Reported measurements

According to lab measurements, Nb3Au has a superconducting temperature of 10.8 K.
According to lab measurements, EuBa2Cu3O7 (ceramic, approximate, oxygen content near 7) has a superconducting temperature of 90 K.
In the laboratory, Ge0.29Nb0.71 shows a superconducting temperature of 6 K.
In the laboratory, Hg2Mg (I4/mmm, MoSi2 type) shows a superconducting temperature of 4 K.
In the laboratory, Y0.4Lu0.6Ba2Cu3O7 (ceramic, diamagnetic onset; oxygen content 7-delta) shows a superconducting temperature of 89.9 K.
In the laboratory, YBa2Cu3O7 (ceramic, oxygen content 6+delta) shows a superconducting temperature of 90 K.
In the laboratory, Gd4Fe2As2Te0.90O4 (I4/mmm, 42214 type, maximum Tc) shows a superconducting temperature of 25 K.
According to lab measurements, Bi1.6Pb0.4Sr2Ca2Cu3O10 has a superconducting temperature of 110 K.
According to lab measurements, NbO has a superconducting temperature of 1.38 K.
In the laboratory, Bi2Sr2Ca0.7Y0.3Cu2O8 (ceramic) shows a superconducting temperature of 88 K.
According to lab measurements, Ge0.937Te (f.c.c.) has a superconducting temperature of 0.3 K.
In the laboratory, NbN (film, ultrathin (about 5 nm) sputtered film on sapphire, deposited at 400 C) shows a superconducting temperature of 8.88 K.